Laboratory data

compound, source, density [g/cm³]
"Al2SiO5 (Pnma, sillimanite, calculated from unit cell)", lab-measured, 3.26
"C (graphite, pure Sri Lanka natural graphite, approximate)", lab-measured, 2.25
"La3Ga5SiO14 (P321, langasite, X-ray density)", lab-measured, 5.7384
MnO2 (298 K), lab-measured, 5
"Ag3AsS3 (R3c, proustite, measured on mineral)", lab-measured, 5.57
MgCO3 (trigonal), lab-measured, 3.04
"NaBePO4 (P21/c, beryllonite, measured specific gravity)", lab-measured, 2.81
SiI4 (cubic), lab-measured, 4.198
"K2ZrSi3O9 (P63/m, wadeite)", lab-measured, 3.115
Mg3Si2O5(OH)4 (clinochrysotile), lab-measured, 2.59
"AlO(OH) (diaspore, approximate, natural mineral)", lab-measured, 3.36
B (thermally formed fibre), lab-measured, 2.3